CsOs2O6
Band-gap energy: 0 eV

CsBi4Te6
Band-gap energy: 0.1 eV